{"formula": "SiC (R3m, 51R)", "source": "measured", "unit cell": "a = 3.079 Å, c = 128.43 Å"}
{"formula": "(NO2)Zr(NO3)5 (I41/a, 170 K)", "source": "measured", "unit cell": "a = 13.772 Å, c = 26.311 Å"}
{"formula": "MnTa2O6 (niobite (columbite) type)", "source": "measured", "unit cell": "a = 14.41 Å, b = 5.75 Å, c = 5.09 Å"}
{"formula": "La3Ni2B2N3 (tetragonal)", "source": "measured", "unit cell": "c = 20.517 Å"}
{"formula": "AlSb (F-43m, zinc blende)", "source": "measured", "unit cell": "a = 6.15 Å"}
{"formula": "Ag3Ge2S5Br (cubic)", "source": "measured", "unit cell": "a = 10.167 Å"}
{"formula": "Na3.18Sr2.82AlSb4 (hexagonal, 200 K)", "source": "measured", "unit cell": "a = 10.159 Å, c = 7.951 Å"}
{"formula": "Al3FeSi (γ, monoclinic)", "source": "measured", "unit cell": "a = 17.8 Å, b = 10.25 Å, c = 8.9 Å"}
{"formula": "Nd2WO6 (monoclinic)", "source": "measured", "unit cell": "a = 5.525 Å, b = 11.37 Å"}
{"formula": "AlO(OH) (diaspore)", "source": "measured", "unit cell": "a = 4.39 Å, b = 9.42 Å, c = 2.84 Å"}
{"formula": "FeCu2Al7 (tetragonal)", "source": "measured", "unit cell": "a = 6.32 Å, c = 14.78 Å"}
{"formula": "K5Bi(MoO4)4 (P-3m1)", "source": "measured", "unit cell": "a = 6.019 Å, c = 41.761 Å"}
{"formula": "(Cr0.934W0.044Co0.011Ni0.011)2B (M2B, orthorhombic, precipitate in superalloy, typical composition)", "source": "measured", "unit cell": "a = 14.6 Å, b = 4.25 Å, c = 7.47 Å"}
{"formula": "CrP (MnP type)", "source": "measured", "unit cell": "a = 6.018 Å, b = 5.362 Å, c = 3.113 Å"}
{"formula": "Cs2SiF6 (Fm-3m, K2PtCl6 type)", "source": "measured", "unit cell": "a = 8.88 Å"}
{"formula": "Mg70Gd15Zn15 (P-62m, γ'' ordered hcp, precipitate in Mg alloy)", "source": "measured", "unit cell": "a = 5.6 Å, c = 4.4 Å"}
{"formula": "Sr2FeO3F (P4/nmm)", "source": "measured", "unit cell": "a = 3.866 Å, c = 13.177 Å"}
{"formula": "IF7 (ordered phase, 128 K)", "source": "measured", "unit cell": "a = 8.74 Å, b = 8.87 Å, c = 6.14 Å"}
{"formula": "Rb4C60 (bct)", "source": "measured", "unit cell": "a = 11.962 Å, c = 11.022 Å"}
{"formula": "PrMnO3 (GdFeO3 type, Pnma setting)", "source": "measured", "unit cell": "b = 7.634 Å, c = 5.442 Å"}
{"formula": "Pb6(SO4)F10 (pseudograndreefite, orthorhombic)", "source": "measured", "unit cell": "a = 8.518 Å, b = 19.574 Å, c = 8.493 Å"}
{"formula": "RbOH (B33)", "source": "measured", "unit cell": "a = 4.15 Å, b = 4.3 Å, c = 12.2 Å"}
{"formula": "Cs0.5V2F6 (hexagonal tungsten bronze type)", "source": "measured", "unit cell": "a = 7.45 Å, c = 7.61 Å"}
{"formula": "Cr3Si (cubic)", "source": "measured", "unit cell": "a = 4.564 Å"}
{"formula": "Er (hexagonal)", "source": "measured", "unit cell": "a = 3.56 Å"}
{"formula": "MgTa2O6 (P42/mnm, trirutile)", "source": "measured", "unit cell": "a = 4.713 Å, c = 9.187 Å"}
{"formula": "TiSe2 (P-3m1, 1T)", "source": "measured", "unit cell": "a = 3.542 Å, c = 6.015 Å"}
{"formula": "K2CaFe(NO2)6 (J2_1 or related)", "source": "measured", "unit cell": "a = 10.21 Å"}
{"formula": "CoK6Se4 (P63mc, Na6ZnO4 type)", "source": "measured", "unit cell": "a = 10.191 Å, c = 7.886 Å"}
{"formula": "MgSmSi2O5N (diopside type pyroxene)", "source": "measured", "unit cell": "a = 9.749 Å, b = 8.908 Å, c = 5.343 Å"}
{"formula": "WC (WC type (Bh))", "source": "measured", "unit cell": "a = 2.91 Å, c = 2.84 Å"}
{"formula": "Lu5Ir4Ge10 (P4/mbm, Sc5Co4Si10 type)", "source": "measured", "unit cell": "a = 12.831 Å, c = 4.252 Å"}